Laboratory data

In the laboratory, Cu3Pb(VO4)2Cl2 (at 589 nm, greatest principal value) shows a refractive index of 2.4. In the laboratory, MgSiO3 (at 589 nm, enstatite, least principal value) shows a refractive index of 1.6. In the laboratory, FeSO4(H2O)5 (at 589 nm, siderotil, least principal value) shows a refractive index of 1.5. According to lab measurements, Au (at 2000 nm) has a refractive index of 0.47. In the laboratory, Ca(NO3)2(H2O)4 (at 589 nm, middle principal value) shows a refractive index of 1.5. In the laboratory, SiO2 (amorphous, film, at 589.3 nm, thermally grown on silicon) shows a refractive index of 1.5. According to lab measurements, Ba2NaNb5O15 (at 532 nm, along a) has a refractive index of 2.4. According to lab measurements, AlP (F-43m, zincblende, 300 K) has a refractive index of 3. In the laboratory, KAlSi3O8 (at 589 nm, microcline, least principal value) shows a refractive index of 1.5. According to lab measurements, ZnCO3 (R-3c, at 589 nm, smithsonite, 97% ZnCO3, 3% (Ca,Fe)CO3, in the basal plane) has a refractive index of 1.8. In the laboratory, NH4H2PO4 (at 265 nm, along c, 293 K) shows a refractive index of 1.5. According to lab measurements, ZrSiO4 (I41/amd, at 589 nm, zircon, high (non-metamict) type, in the basal plane) has a refractive index of 1.9. According to lab measurements, CdS (at 670 nm) has a refractive index of 2.4. According to lab measurements, PbTeO3 (at 589 nm, plumbotellurite, middle principal value) has a refractive index of 2.2. In the laboratory, RbF (at 10000 nm) shows a refractive index of 1.3. According to lab measurements, TlNO3 (Pnma, at 589 nm, orthorhombic) has a refractive index of 1.8. In the laboratory, NaCl (at 1030 nm) shows a refractive index of 1.5. According to lab measurements, KMnF3 (at 629 nm, cubic, 298 K) has a refractive index of 1.4. According to lab measurements, KCNS (at 589 nm, greatest principal value, 298 K) has a refractive index of 1.7. In the laboratory, KNO3 (Pnma, at 589 nm, niter, least principal value) shows a refractive index of 1.3. According to lab measurements, Na6Si2O7 (at 589 nm, least principal value) has a refractive index of 1.5. According to lab measurements, AlO(OH) (at 589 nm, boehmite, middle principal value) has a refractive index of 1.7. In the laboratory, Zn3(AsO3)2 (Pbam, at 589 nm, reinerite, greatest principal value) shows a refractive index of 1.8. According to lab measurements, FeSiF6(H2O)6 (at 589 nm, greatest principal value) has a refractive index of 1.4.